Values from experiment

## Al6Si2O13 (ceramic, mullite, insulating ceramic, density 2.6 g/cm3)
Lab-measured results
linear thermal expansion coefficient: 4.6 10⁻⁶/K

## Co (α (hcp))
Lab-measured results
linear thermal expansion coefficient: 13.8 10⁻⁶/K

## Pb (273 to 373 K)
Lab-measured results
linear thermal expansion coefficient: 31 10⁻⁶/K

## BeO (approximate design value)
Lab-measured results
linear thermal expansion coefficient: 8.4 10⁻⁶/K

## Ag (>99% purity)
Lab-measured results
linear thermal expansion coefficient: 19 10⁻⁶/K

## Nb3Sn (Pm-3n, powder, A15, 300 to 1000 K)
Lab-measured results
linear thermal expansion coefficient: 7.69 10⁻⁶/K

## CaMg0.5AlSi1.5O6 (clinopyroxene, mean from room temperature, along a)
Lab-measured results
linear thermal expansion coefficient: 8 10⁻⁶/K

## CuGaTe2
Lab-measured results
linear thermal expansion coefficient: 6.9 10⁻⁶/K

## Al2O3 (R-3c, corundum, mean coefficient, in the basal plane)
Lab-measured results
linear thermal expansion coefficient: 8.3 10⁻⁶/K

## LaN
Lab-measured results
linear thermal expansion coefficient: 9 10⁻⁶/K

## Pt0.678Rh0.322 (20 wt% Rh, 273 to 773 K)
Lab-measured results
linear thermal expansion coefficient: 9.6 10⁻⁶/K

## Zn (smaller principal value)
Lab-measured results
linear thermal expansion coefficient: 13 10⁻⁶/K

## ZrV2O7 (Pa-3, ceramic, cubic, mean, below and through superstructure transition, 298 to 390 K)
Lab-measured results
linear thermal expansion coefficient: 34.2 10⁻⁶/K

## Mo2C (293 to 973 K)
Lab-measured results
linear thermal expansion coefficient: 6.08 10⁻⁶/K

## Cu (800 K)
Lab-measured results
linear thermal expansion coefficient: 20.51 10⁻⁶/K

## Bi2O3 (δ, 923 to 1098 K)
Lab-measured results
linear thermal expansion coefficient: 24 10⁻⁶/K